composition & method & unit cell \\
\hline
Zn3In2S6 (In2Zn3S6 type, hexagonal (hP11)) & experiment & a = 3.85 Å, c = 18.5 Å \\
Ga2Se3 (α, sphalerite) & experiment & a = 5.429 Å \\
Nd5Fe2B6H8.6 (R-3m, 298 K) & experiment & a = 5.455 Å, c = 24.97 Å \\
Nb3Ni2AlC (Fd-3m, η-carbide type) & experiment & a = 11.55 Å \\
Ca5Al2(AsO4)4(OH)4(H2O)12 (tapiaite) & experiment & a = 16.016 Å, b = 5.778 Å, c = 16.341 Å \\
Ag (Fm-3m, fcc, printed as angstrom, probably old kX scale, 293 K) & experiment & a = 4.077 Å \\
S (S(r), orthorhombic, oF128) & experiment & a = 10.465 Å, b = 12.866 Å, c = 24.486 Å \\
K2Zr(PO4)2 (P-3) & experiment & a = 5.176 Å, c = 9.011 Å \\
Mn2VAl (Fm-3m, L2_1) & experiment & a = 5.897 Å \\
(NH4)5In3F14 (P4/mnc, chiolite type) & experiment & a = 8.046 Å, c = 12.658 Å \\
PbMn0.5Ta0.5O3 (pyrochlore, pseudocubic cell) & experiment & a = 10.73 Å \\
As4S5 (uzonite) & experiment & a = 7.98 Å, b = 8.1 Å, c = 7.14 Å \\
Th2Ag (I4/mcm, CuAl2 type) & experiment & a = 7.56 Å, c = 5.84 Å \\
GaN (F-43m, film, zincblende, average of reported values) & experiment & a = 4.52 Å \\
Ca9In(PO4)7 (trigonal, low-temperature modification) & experiment & c = 37.272 Å \\
Zr5Al3 (P63/mcm, Mn5Si3 type) & experiment & a = 8.184 Å, c = 5.702 Å \\
Tb3Ni7B2 (P63/mmc, 298 K) & experiment & c = 14.31 Å \\
GaSb (293 K) & experiment & a = 6.12 Å \\
Fe2.1Mn0.9Al (Fm-3m, polycrystal, L2_1, nominal composition) & experiment & a = 5.816 Å \\
Rb4U5O16Cl2 (monoclinic) & experiment & a = 10.21 Å, b = 7.01 Å, c = 19.64 Å \\
CoP (MnP type) & experiment & a = 5.077 Å, b = 3.281 Å, c = 5.587 Å \\
NiO(OH) (powder, β) & experiment & a = 2.81 Å, c = 4.84 Å \\
CuHgPS4 (orthorhombic) & experiment & a = 12.66 Å, b = 7.35 Å, c = 6.094 Å \\
CrF5 (orthorhombic) & experiment & a = 5.5 Å, b = 7.4 Å, c = 16.3 Å \\
Na3V2(PO4)2F3 (P42/mnm, powder) & experiment & a = 9.039 Å, c = 10.752 Å \\
K2SO4 (arcanite, orthorhombic) & experiment & a = 5.73 Å, b = 10.01 Å, c = 7.42 Å \\
Ge (allo-Ge, oP128, metastable) & experiment & b = 7.787 Å, c = 16.304 Å \\
Ca(Cr0.5Os0.5)O3 (perovskite, orthorhombic) & experiment & a = 5.38 Å, b = 7.66 Å, c = 5.47 Å \\
UCo3 (R-3m, PuNi3 type) & experiment & a = 4.849 Å, c = 24.317 Å \\
Ca2P4O12(H2O)4 & experiment & a = 7.668 Å, b = 12.895 Å, c = 7.144 Å \\
ScB12 (Fm-3m, UB12 type) & experiment & a = 7.402 Å \\
CsRbKTbF7 (cubic, (NH4)3ZrF7 type) & experiment & a = 9.396 Å \\